ReO3 (to tilted-octahedra structure (compressibility collapse)) by measurement -> transition pressure 0.52 GPa
Sb (tI, incommensurate, to bcc (cI2, W type), 298 K) by measurement -> transition pressure 28 GPa
ZnTe (cinnabar, to Cmcm distorted-NaCl structure (ZnTe-III)) by measurement -> transition pressure 11.9 GPa
Te (to bco) by measurement -> transition pressure 6 GPa
NdZn (Pm-3m, CsCl type, to oP4-AuCd type, 298 K) by measurement -> transition pressure 4.2 GPa
CoF2 (P42/mnm, rutile, to fluorite type, Co coordination 6 to 8) by measurement -> transition pressure 15 GPa
SiO2 (coesite, to stishovite, equilibrium boundary read from phase diagram, 573 K) by measurement -> transition pressure 8 GPa
H2O (ice VI, to ice VII, 273.15 K) by measurement -> transition pressure 2.1575 GPa
IrAs3 (Im-3, skutterudite, onset of irreversible isosymmetric self-insertion of pnicogen into voids) by measurement -> transition pressure 45 GPa
Ce (mC4-Ce, to body-centred tetragonal tI2) by measurement -> transition pressure 12.2 GPa
Se (SeII, to monoclinic) by measurement -> transition pressure 23 GPa
HgTe (F-43m, zincblende, to orthorhombic C2221 structure, first observed) by measurement -> transition pressure 2.25 GPa
BN (R3m, rhombohedral, to zincblende, on loading) by measurement -> transition pressure 8 GPa
TiOCl (to incommensurate structure, approximate) by measurement -> transition pressure 15 GPa
FeS (Pnma, MnP type, to monoclinic (P21/a), troilite starting material, 298 K) by measurement -> transition pressure 7 GPa
Ge (simple hexagonal, to double hcp, approximate) by measurement -> transition pressure 110 GPa
GaAs (semiconductor-metal transition, 298 K) by measurement -> transition pressure 18.3 GPa
NH4NO3 (I, to II, 416.2 K) by measurement -> transition pressure 0.195 GPa
Hg (β, to monoclinic γ-Hg (C2/m)) by measurement -> transition pressure 12 GPa
Yb (bcc, to h (hexagonal close-packed)) by measurement -> transition pressure 26 GPa
YH3 (hexagonal, to intermediate phase, onset on compression, in H2, 298 K) by measurement -> transition pressure 9 GPa
Zr (α (hcp), to ω (hexagonal), approximate, under shock loading, raised by kinetics) by measurement -> transition pressure 10 GPa
Sn (body-centred tetragonal, to bcc) by measurement -> transition pressure 35 GPa
Ho (hR9, to hP4) by measurement -> transition pressure 19.5 GPa
CaCO3 (R-3c, calcite (CaCO3-I), to monoclinic CaCO3-II, on compression, 298 K) by measurement -> transition pressure 1.6 GPa
SiO2 (P3121, α-quartz, to an unnamed high-pressure crystalline phase, on compression) by measurement -> transition pressure 21 GPa
ZnS (F-43m, zincblende, to NaCl structure, on pressure increase, 298 K) by measurement -> transition pressure 15 GPa
Ga (Ga-II (oC104), to Ga-V (hR18), 298 K) by measurement -> transition pressure 10.5 GPa
FeS (hexagonal, to orthorhombic, onset on compression, sample mixed with tetragonal phase, 298 K) by measurement -> transition pressure 4.6 GPa
Sn (oI2-Sn, onset of transition to bcc (cI2), approximate, phases coexist to 70 GPa, 298 K) by measurement -> transition pressure 40 GPa
FeTiO3 (ilmenite, to perovskite, 1023 K) by measurement -> transition pressure 16 GPa
NH4HSO4 (III, to phase IV, 454 K) by measurement -> transition pressure 0.5423 GPa